[experimental] Au (99.999% pure, 573 K): thermal conductivity = 304.71 W/(m K)
[experimental] (SnS)1.2(Cu0.02Ti0.98S2)2 (lattice part, in-plane, in the basal plane, 720 K): thermal conductivity = 0.6 W/(m K)